- Ga2Nd3 (I4/mcm, Ga2Gd3 type): unit cell (experimental) a = 11.915 Å, c = 15.34 Å
- Si3N4 (P63/m, β): unit cell (experimental) a = 7.602 Å, c = 2.907 Å
- Pb3(SeO3)Cl4(H2O) (orlandiite): unit cell (experimental) a = 8.136 Å
- SrCr2Fe10O19 (P63/mmc, magnetoplumbite, along a, 298 K): unit cell (experimental) a = 5.857 Å
- ZnAl2Te4 (defect chalcopyrite structure uncertain, 298 K): unit cell (experimental) a = 5.904 Å, c = 12.05 Å
- HoCrO3 (orthorhombic): unit cell (experimental) a = 5.243 Å
- Bi1.2Y0.8O3 (Fm-3m, powder, δ, defect fluorite, 298 K): unit cell (experimental) a = 5.447 Å
- NaReO4 (I41/a, scheelite): unit cell (experimental) a = 5.362 Å, c = 11.718 Å